O2 (γ-O, 54.4 K) | measured | elastic constant C11 2.6 GPa
KCl (isothermal, 298 K) | measured | elastic constant C11 40.5 GPa